formula, source, piezoelectric coefficient d33 [pC/N]
PbMg0.2333Nb0.4667Ti0.3O3, experimental, 1500